{"formula": "Fe (γ, Armco iron, from boriding layer growth, for B, 1273 to 1473 K)", "source": "experimental", "activation energy of diffusion [kcal/mol]": 21}